Laboratory data

| composition | diffusion prefactor D0 [cm²/s], experimental |
|---|---|
| Kr (solid, for Kr, 90 to 115 K) | 5 |
| Si (intrinsic, defect-free, high temperature, for H) | 0.0094 |
| GaAs (intrinsic (undoped), self-diffusion, for Ga, 1073 to 1433 K) | 0.64 |
| Si (intrinsic, neutral-vacancy term, for Sb) | 0.21 |
| Ti (polycrystal, β, lower-energy term of two, for Cr, 1223 to 1873 K) | 0.005 |
| Au (for Sn) | 0.041 |
| NaCl (natural crystals, volume diffusion probable, for He, 298 to 420 K) | 0.028 |
| Th (polycrystal, β, for C) | 0.022 |
| Y (polycrystal, α, for Zr, 1273 to 1573 K) | 0.004 |
| Re (chemical diffusion, for N, 1573 to 2173 K) | 0.14 |
| Ni (dilute solute, for Ti) | 0.86 |
| Fe0.2Pd0.8 (polycrystal, for Pd, 1373 to 1523 K) | 0.79 |
| Co (for Ni, 1465 to 1570 K) | 0.1 |
| Si (intrinsic doping conditions, for P) | 4.7 |
| Th (α, for O, 1273 to 1473 K) | 130 |
| Ni (chemical diffusion, 0-0.7 at% Al, for Al, 1373 to 1553 K) | 1.87 |
| InAs (F-43m, zincblende, for S) | 6.78 |
| V (for Ni, 1175 to 1948 K) | 0.18 |
| GaAs (for Au) | 2.9 |
| Ag (for In) | 0.41 |
| Si (substitutional mechanism, for Au) | 0.003 |
| Ti (Im-3m, β (bcc), low-temperature range of non-Arrhenius data, for Co, 1173 to 1523 K) | 0.012 |
| Li (bcc, first term of two-exponential fit, for Li) | 0.19 |
| Ti (polycrystal, beta, for W, 1173 to 1523 K) | 0.0036 |